Values from experiment

CTa2 (P63/mmc, hexagonal) | measured | superconducting temperature 3.3 K
TmBa2Cu3O7 (orthorhombic YBa2Cu3O7 type, zero resistance, oxygen content 7-y) | measured | superconducting temperature 91 K
Ba2Ca3Cu4O10 (I4/mmm, 0234, interstitially doped, nominal oxygen content, high-pressure synthesised) | measured | superconducting temperature 126 K
Sr2RuO4 (layered perovskite) | measured | superconducting temperature 1.5 K
Be (extremely pure, ordinary pressure) | measured | superconducting temperature 0.026 K
Bi2.1Sr1.9CaCu2O8.20 (ceramic, Bi-2212) | measured | superconducting temperature 76 K
Zr (P63/mmc, hcp) | measured | superconducting temperature 0.5 K
V2Zr (before irradiation) | measured | superconducting temperature 7.8 K
Bi2Sr2CaCu2O8.160 (film, optimally doped; oxygen content set as 0.160) | measured | superconducting temperature 89 K
Ti75Nb25 (polycrystal, homogenized 1400 C and quenched) | measured | superconducting temperature 7.2 K
V3Si0.25Ga0.75 (Pm-3n, Cr3Si type) | measured | superconducting temperature 8.1 K
YBa2Cu3O7 (oxygen content near 7) | measured | superconducting temperature 93 K